According to lab measurements, CuGaSiSe4 (tetragonal, calculated from X-ray cell) has a density of 4.7 g/cm³.
According to lab measurements, TlCNO (293 K) has a density of 5.5 g/cm³.